Measurements on (Co(NH3)4(NO2)2)NO3 (trans isomer, 298.15 K) yield a formation enthalpy of -896.2 kJ/mol.

Measurements on Mg5Al(AlSi3O10)(OH)8 (clinochlore 14-A, 298.15 K) yield a formation enthalpy of -8857.4 kJ/mol.